Ta2AlC has a bandgap of 0 eV. It is a metal.

NiAl3 has a bandgap of 0 eV. It is a metal.